Reported measurements

According to lab measurements, Ni0.7Fe2.3O4 (Fd-3m, spinel, 10 K) has a saturation moment per atom of 0.3919 μB.
According to lab measurements, RbMnFe(CN)6 (I-4m2, low-temperature tetragonal, 3 K) has a saturation moment per atom of 0.24 μB.
According to lab measurements, Y3Fe5O12 (garnet, 0 K) has a saturation moment per atom of 0.25 μB.
In the laboratory, Dy (extrapolated to 0 K) shows a saturation moment per atom of 10.2 μB.
In the laboratory, Ni0.9Mn0.1 (at elevated temperature, not extrapolated to 0 K, 298 K) shows a saturation moment per atom of 0.61 μB.
In the laboratory, Co (P63/mmc, hcp) shows a saturation moment per atom of 1.721 μB.
In the laboratory, Y2Fe14B shows a saturation moment per atom of 1.8 μB.
According to lab measurements, NiPt (P4/mmm, CuAu type) has a saturation moment per atom of 0.03 μB.
According to lab measurements, PrFe10SiC0.5 (spontaneous magnetization, 4.2 K) has a saturation moment per atom of 1.37 μB.
According to lab measurements, Tb3Fe5O12 (Ia-3d, garnet) has a saturation moment per atom of 0.91 μB.
According to lab measurements, CuCr2Se3Br (at 10 kOe, 4 K) has a saturation moment per atom of 0.749 μB.
In the laboratory, Mn2VGa (Fm-3m, L2_1) shows a saturation moment per atom of 0.415 μB.
In the laboratory, MnSi shows a saturation moment per atom of 0.18 μB.
In the laboratory, Mn2TiO4 (β) shows a saturation moment per atom of 0.071 μB.
In the laboratory, Ni (fcc) shows a saturation moment per atom of 0.61 μB.
In the laboratory, Ni0.9124Cr0.0876 (extrapolated to 0 K from magnetization above 110 K) shows a saturation moment per atom of 0.23 μB.
In the laboratory, Fe0.978Ru0.022 (0 K) shows a saturation moment per atom of 2.22 μB.
According to lab measurements, Gd3Fe28.0Cr1.0H4.2 (C2/m, powder, 298 K) has a saturation moment per atom of 1.16 μB.
In the laboratory, Co64V15Si7Al14 (martensite, spontaneous magnetization, 6 K) shows a saturation moment per atom of 0.263 μB.
In the laboratory, MnCo0.99Zr0.01Ge (P63/mmc, hexagonal Ni2In-type, 5 K) shows a saturation moment per atom of 0.957 μB.
According to lab measurements, Fe0.814V0.186 has a saturation moment per atom of 1.58 μB.
According to lab measurements, YFe10.8W1.2 (I4/mmm, ThMn12 type, average per 3d transition metal atom) has a saturation moment per atom of 1.74 μB.
In the laboratory, La0.79Ca0.21MnO3 (at 35 kOe, 5 K) shows a saturation moment per atom of 0.742 μB.
In the laboratory, YCo5 (P6/mmm, CaCu5 type, 4.2 K) shows a saturation moment per atom of 1.39 μB.
According to lab measurements, LuFeAl (P63/mmc, MgZn2 type) has a saturation moment per atom of 0.033 μB.
In the laboratory, SmFe4Sb12 (polycrystal, filled skutterudite, Sm filling about 0.95) shows a saturation moment per atom of 0.0312 μB.
In the laboratory, TlCrS2 (powder, 3 K) shows a saturation moment per atom of 0.497 μB.
In the laboratory, MnFe2O4 (Fd-3m, ceramic, spinel, extrapolated to 0 K, fired at 1330 C in CO2/H2 = 100, 0 K) shows a saturation moment per atom of 0.669 μB.
According to lab measurements, Er (ferromagnetic moment at about 0 K) has a saturation moment per atom of 9.1 μB.
In the laboratory, CrO2 (powder) shows a saturation moment per atom of 0.653 μB.
According to lab measurements, SmFe10Mo2 (I4/mmm, ThMn12 type, 293 K) has a saturation moment per atom of 0.8062 μB.
In the laboratory, SrFe12O19 (M-type hexagonal ferrite, low temperature) shows a saturation moment per atom of 0.631 μB.